composition, source, Vickers hardness [kgf/mm²]
"Cu (annealed, Meyer hardness (load over projected area))", lab-measured, 42
"Pt0.899Ir0.101 (film, electrodeposited, 10 g load)", lab-measured, 166
"U (polycrystal, β, 950 K)", lab-measured, 30
SiO2 (amorphous), lab-measured, 710
MoS2, lab-measured, 29
"B4C (CVD coating material, average of literature values)", lab-measured, 3000
"ZrB2 (microhardness, load-dependent, approximate guide value)", lab-measured, 2200
Cr3C2 (microhardness), lab-measured, 1300
Cu3As (domeykite), lab-measured, 206
"Pt (Fm-3m, fcc, annealed, 298 K)", lab-measured, 40
Cr3C2 (orthorhombic), lab-measured, 1336
Ti2ZrVNb (bcc), lab-measured, 350.4